[measured] Ge (at 1e+06 nm, at 300 GHz, partly sample-dependent): reflectance = 36 %